Experimental results

compound, source, magnetic order
"NpNi2Si2 (I4/mmm, ThCr2Si2 type)", experimental, antiferromagnetic
NaMnGe2O6 (pyroxene), experimental, antiferromagnetic